Reported measurements

| compound | Debye temperature [K], measured |
|---|---|
| Mn (α, calorimetric) | 409 |
| Al (fit to heat capacity over wide temperature range, calorimetric) | 396 |
| Re (chosen to fit specific heat at 100-300 K, calorimetric, 100 to 300 K) | 300 |
| GaN (adamantine) | 525 |
| Te (low-temperature limit, calorimetric) | 141 |
| Br2 (solid, from low-temperature heat capacity, calorimetric) | 86 |
| La (from heat capacity near T = half theta, calorimetric) | 130 |
| Tl2Ba2CaCu2O8 | 254 |
| Cr (calorimetric) | 585 |
| Na | 150 |
| Pt (from specific heat at very low temperatures, calorimetric) | 221 |
| Sn (Debye curve fitted at T near the Debye temperature, calorimetric) | 160 |
| Cu (from isotropic elastic constants, elastic, 290 K) | 332 |
| Pt (from specific heat between half and 1.5 times theta, calorimetric) | 225 |
| Te (fit at T near theta/2, calorimetric) | 130 |
| PbMo6S8 (low-temperature limit, superconducting sample, calorimetric) | 212 |
| Cu (from elastic constants, elastic) | 329 |
| FeO (from heat capacity near 40 K, apparently counted per formula unit rather than per atom, calorimetric) | 360 |
| Th (from data near half the Debye temperature, calorimetric) | 140 |
| MgO (near 0 K, from T^3 law, calorimetric) | 946 |
| Ta (calorimetric, 1 to 20 K) | 246 |
| RbF (Fm-3m, rocksalt, zero-temperature value from experimental elastic constants, elastic) | 222 |
| CaF2 (cubic) | 510 |
| Al (from electrical resistivity, resistivity) | 395 |
| Fe | 474 |
| La (fitted where Cv is about half the Dulong-Petit value, calorimetric) | 132 |
| Al2O3 (corundum, from room-temperature elastic moduli, elastic, 298 K) | 1030 |
| Sc0.756In0.244 (P63/mmc, D0_19, fit at 9.98 T, lowered by magnetic T^3 contribution, calorimetric) | 290 |
| Ta (Grüneisen-Bloch, from a third of the characteristic temperature up to it, resistivity) | 228 |
| ZnTe (sphalerite) | 225 |
| Mo0.9Re0.1 (bcc) | 440 |
| Cu (diffraction) | 310 |